Laboratory data

Ho(Rh0.3Ir0.7)4B4 (powder) was studied experimentally, and its Néel temperature equals 2.7 K. Cr0.956Co0.044 was studied experimentally, and its Néel temperature equals 323 K. As measured, Cr5S6 is found to have a Néel temperature of 168 K. NdBi was studied experimentally, and its Néel temperature equals 24 K. MnO was studied experimentally, and its Néel temperature equals 122.15 K. TmMnO3 (P63cm, powder, hexagonal) was studied experimentally, and its Néel temperature equals 86 K. TlNiCl3 was studied experimentally, and its Néel temperature equals 13 K. As measured, SrTb2S4 is found to have a Néel temperature of 6 K.